Values from experiment

composition	bond length (measured) [Å]
SnPO3F (for P-F)	1.57
PdPS (PdPS type, for Pd-P)	2.29
RbNiF3 (P63/mmc, 6H, Rb(1)-F(1), six bonds, for Rb-F)	2.925
HfO2 (monoclinic, bond Ic of HfO7 polyhedron, for Hf-O)	2.052
La0.95Sr0.05FeO3 (Fe-O1 bond, for Fe-O)	1.9979
NaAlSi2O6 (C2/c, jadeite, C-centered clinopyroxene, mean of 8, M2 site, for Na-O)	2.469
BaTe (for Ba-Te)	3.5
CrK(SO4)2(H2O)12 (water 1, H1, for O-H)	1.02
Cs2Te2O5 (Pbca, Te(1) site, shortest bond, for Te-O)	1.83
NaAlSi3O8 (low albite, mean of tetrahedron, site T20, for Si-O)	1.614
Y0.8Pr0.2Ba2Cu3O7 (orthorhombic, Ba-O(3) bond, for Ba-O)	2.9633
Y3Fe5O12 (Ia-3d, garnet, longer of two dodecahedral distances, for Y-O)	2.43
BaTiO3 (Amm2, orthorhombic, for Ti-O)	1.9
La0.9Rh4Sb10.2Sn1.8 (polycrystal, filled skutterudite, Sb site shared with Sn, for Rh-Sb)	2.61
Zn4S(BO2)6 (powder, boralite (sodalite type), for Zn-O)	2.006
YbOI (P4/nmm, PbFCl type, for Yb-O)	2.249